In the laboratory, TiO2 (P42/mnm, rutile, in the basal plane, 298 K) shows a linear thermal expansion coefficient of 6.92 10⁻⁶/K.
According to lab measurements, Al6Si2O13 (mullite, along a, 573 to 1273 K) has a linear thermal expansion coefficient of 4.1 10⁻⁶/K.